Values from experiment

| composition | heat capacity [J/(mol K)], lab-measured |
|---|---|
| AlCl3 (298 K) | 91.1 |